## KH2PO4 (at 10 kHz, along c, 298 K)
Experimental results
static permittivity: 21

## CaTiO3 (ceramic, at 2 GHz)
Experimental results
static permittivity: 170

## KH2PO4 (low frequency (audio or lower), in the basal plane)
Experimental results
static permittivity: 42

## KH2PO4 (in the basal plane, 298 K)
Experimental results
static permittivity: 42

## Al2O3 (ceramic, microwave frequency, approximate)
Experimental results
static permittivity: 9.5

## Pb(Ni0.3333Sb0.6667)0.02(Zr0.52Ti0.48)0.98O3 (ceramic, perovskite, poled, constant stress, along poling axis, mixed tetragonal and rhombohedral phases)
Experimental results
static permittivity: 1010

## SiO2 (amorphous, film, sputtered, approximate)
Experimental results
static permittivity: 3.9

## ZnO (P63mc, wurtzite, in the basal plane)
Experimental results
static permittivity: 9.3

## ZnO (P63mc, wurtzite, constant strain (clamped), along c)
Experimental results
static permittivity: 8.8

## SiC (hexagonal, c = 1.5117 nm)
Experimental results
static permittivity: 10

## LiIO3 (point group 6, constant strain, along a)
Experimental results
static permittivity: 8

## BaTiO3 (film, at 1 GHz, doped with 1 mol% La, epitaxial on LaAlO3)
Experimental results
static permittivity: 695

## FeCO3 (siderite, mineral)
Experimental results
static permittivity: 7.4

## KAl3Si3O10(OH)2 (muscovite, at 1 MHz, approximate, natural mica)
Experimental results
static permittivity: 7

## Pb2Nb2O7 (ceramic, distorted fluorite, rhombohedral, 298 K)
Experimental results
static permittivity: 110

## (NH4)H2PO4 (clamped, high frequency, along c)
Experimental results
static permittivity: 14

## BaTe4O9 (ceramic, microwave frequency, dense ceramic sintered at 550 C)
Experimental results
static permittivity: 18

## Na0.5Bi4.5Ti4O15 (ceramic, bismuth layer-structured, m=4, 673 K)
Experimental results
static permittivity: 262

## GaN (P63mc, wurtzite, anisotropy neglected)
Experimental results
static permittivity: 9.7

## Ta2O5 (film, typical approximate value)
Experimental results
static permittivity: 25

## Ba5.1Nd8.6Ti18O54 (ceramic, microwave frequency, hot-pressed)
Experimental results
static permittivity: 99

## Ba0.99Bi0.005Na0.005TiO3 (ceramic, at 1 kHz, 298 K)
Experimental results
static permittivity: 2940

## GaAs (at 20 kHz to 3 MHz, 298 K)
Experimental results
static permittivity: 12

## AgCl (298 K)
Experimental results
static permittivity: 11

## InP (semi-insulating, 300 K)
Experimental results
static permittivity: 12

## CuGaS2 (I-42d, in the basal plane, 300 K)
Experimental results
static permittivity: 8.9

## Al2O3 (sapphire, at 50 Hz to 1 GHz, in the basal plane, 293 K)
Experimental results
static permittivity: 9.4

## TlCl (290 K)
Experimental results
static permittivity: 33

## CaO (298 K)
Experimental results
static permittivity: 12

## Mg2Si (Fm-3m)
Experimental results
static permittivity: 19

## BaTiO3 (tetragonal, small-signal, approximate, along c, 298 K)
Experimental results
static permittivity: 160

## MgO (at 1-30 GHz)
Experimental results
static permittivity: 10